composition, source, density [g/cm³]
Na2SiO3 (amorphous), lab-measured, 2.56
HgInSe2 (experimental density), lab-measured, 6.96